Experimental results

Cr (Im-3m, bcc, 699 K) | measured | thermal conductivity 76 W/(m K)
Bi2Te3 (polycrystal, arc-melted, nanostructured, 365 K) | measured | thermal conductivity 1.2 W/(m K)